- Fe0.6Zn0.4F2 (P42/mnm, rutile): magnetic order (lab-measured) antiferromagnetic
- CoCl2(H2O)2: magnetic order (lab-measured) antiferromagnetic
- Cr2BeO4 (Pnma, chrysoberyl, cycloidal spiral): magnetic order (lab-measured) antiferromagnetic
- GdAs (cubic): magnetic order (lab-measured) antiferromagnetic
- Fe2O3 (α (hematite)): magnetic order (lab-measured) antiferromagnetic
- Sc3In: magnetic order (lab-measured) ferromagnetic
- LaMnO3 (A-type, insulating): magnetic order (lab-measured) antiferromagnetic
- Fe2O3 (γ (cubic)): magnetic order (lab-measured) ferrimagnetic